Measured properties

Experiments find that Pb0.654Tl0.346 (polycrystal, for Tl, 479 to 596 K) has an activation energy of diffusion of 97 kJ/mol.